Experimental results

Experiment gives SiO2 (amorphous, reinforcement fibre) a Young's modulus of 72 GPa.
Experiment gives ZrNiSn (polycrystal, half-Heusler) a Young's modulus of 187.7 GPa.
Experiments find that TiB2 (ceramic) has a Young's modulus of 523 GPa.
Experiments find that Mo (along [111], 298 K) has a Young's modulus of 292 GPa.
Experiment gives AlCrMoTaTiZrN6 (Fm-3m, film, NaCl type fcc) a Young's modulus of 400 GPa.
Experiment gives Gd3Sc2Ga3O12 a Young's modulus of 210 GPa.
Experiment gives SiC (ceramic, hot isostatically pressed, 0% open porosity) a Young's modulus of 450 GPa.
Experiment gives AlN (ceramic, dense ceramic, 298 K) a Young's modulus of 314 GPa.
Experiment gives Fe (α, along [100]) a Young's modulus of 127.53 GPa.
Experiment gives Al (polycrystal, Hill average of single-crystal elastic constants, 298 K) a Young's modulus of 70.7 GPa.
Experiments find that Ni has a Young's modulus of 202 GPa.
Experiment gives Cs (Im-3m, bcc) a Young's modulus of 1.69 GPa.